Measured properties

formula, source, unit cell
"Fe2Ti (P63/mmc, Laves, MgZn2 type)", experimental, "a = 4.765 Å, c = 7.797 Å"
"CaTiSiO5 (titanite, P21/a setting)", experimental, "a = 7.057 Å, b = 8.707 Å, c = 6.555 Å"
"Pb(Zr0.49Ti0.51)0.94Mn0.021Sb0.016Dy0.008W0.014O3 (P4mm, ceramic, tetragonal perovskite, 298 K)", experimental, "a = 4.037 Å, c = 4.126 Å"
PrCo5H2.8, experimental, "a = 8.836 Å, b = 5.261 Å, c = 8.11 Å"
"Pt2HgSe3 (P-3m1, powder, jacutingaite)", experimental, "a = 7.348 Å, c = 5.295 Å"
"Zn2In2S5 (hexagonal, polytype VIa)", experimental, c = 92.55 Å
In3Pb4Bi7S18 (monoclinic), experimental, "a = 21.021 Å, b = 4.014 Å, c = 18.898 Å"
"Cu9Ga4 (γ, D8(1-3), disordered, 29-35% Ga, stable 500-836 C)", experimental, a = 8.71 Å
"Sm2Si2O7 (powder, type F (triclinic))", experimental, "a = 8.513 Å, b = 12.867 Å, c = 5.374 Å"
"Ti0.85Ir0.15 (Im-3m, bcc)", experimental, a = 3.22 Å
KAl11O17 (D5_6), experimental, "a = 5.59 Å, c = 22.72 Å"
GeO2 (quartz), experimental, "a = 4.972 Å, c = 5.648 Å"
"LuMnO3 (P63cm, hexagonal, LuMnO3 type, cooled from 1100 °C, 298 K)", experimental, "a = 6.042 Å, c = 11.37 Å"
"Ca10(SiO4)3(SO4)3F1.2Cl0.8 (powder, hexagonal)", experimental, "a = 9.531 Å, c = 6.918 Å"
Fe3Si (BiF3 type (D03)), experimental, a = 5.655 Å
"GdRu2 (P63/mmc, MgZn2 type)", experimental, "a = 5.271 Å, c = 8.904 Å"
"CuCo2O4 (Fd-3m, spinel)", experimental, a = 8.054 Å
"CuSiO3(H2O) (R-3, dioptase)", experimental, "a = 14.566 Å, c = 7.778 Å"
Sr3MnSn2S8 (cubic), experimental, a = 14.229 Å
"ScBe13 (Fm-3c, NaZn13 type)", experimental, a = 10.1 Å
CaAl2Ge1.5 (cubic), experimental, a = 7.15 Å
"K2Te (Fm-3m, fluorite)", experimental, a = 8.15 Å
BaC2 (tetragonal), experimental, "a = 4.4 Å, c = 7.06 Å"
"MgGa2O4 (Fd-3m, polycrystal, spinel)", experimental, a = 8.28 Å
"KAlSi3O8 (I4/m, hollandite type)", experimental, "a = 9.38 Å, c = 2.74 Å"
Pb3Cu(CrO4)(SiO3)(OH)4(H2O)2 (macquartite), experimental, "a = 20.81 Å, b = 5.84 Å, c = 9.26 Å"
"Sr3B2N4 (α, cubic)", experimental, a = 7.638 Å
"Li0.96Ni0.52Mn0.52O2 (R-3m, powder, layered R-3m, quenched from 800 C in 2% O2)", experimental, "a = 2.899 Å, c = 14.312 Å"
K2CeO3 (hexagonal cell), experimental, a = 3.59 Å
Tb2(SO3)3(H2O)3 (triclinic), experimental, "a = 9.523 Å, b = 8.782 Å, c = 6.574 Å"
"SnS2 (P-3m1, CdI2 type (C6))", experimental, c = 5.891 Å
NaPuF4 (β1-Na2ThF6 type), experimental, "a = 6.13 Å, c = 3.75 Å"